Laboratory data

[measured] Fe0.5Tc0.5 (P42/mnm, sigma, annealed at 700 C): unit cell = a = 9.077 Å, c = 4.756 Å
[measured] (NpO2)2SO4(H2O)6: unit cell = a = 7.94 Å, b = 19.03 Å, c = 8.182 Å